Experimental results

| formula | unit cell, measured |
|---|---|
| FeAl2(PO4)2(OH)2(H2O)6 (vauxite) | a = 9.13 Å, b = 11.59 Å, c = 6.14 Å |